| Material | Eg (eV) |
|---|---|
| Ba3GeS5 | 3.0 |
| Rh2S3 | 0.8 |
| AgAlS2 | 3.13 |
| BaZnSnS4 | 3.25 |
| Gd4GaSbS9 | 2.41 |
| BaS | 3.8 |
| K2Cu2GeS4 | 2.3 |
| Tl2Ge2S5 | 2.6 |
| CuSbS2 | 1.5 |
| ZnLu2S4 | 3.7 |